{"formula": "Sr2SiO4 (orthorhombic)", "source": "measured", "unit cell": "a = 7.079 Å, b = 5.672 Å, c = 9.743 Å"}
{"formula": "PuFe2 (Fd-3m, C15 Laves (MgCu2 type))", "source": "measured", "unit cell": "a = 7.19 Å"}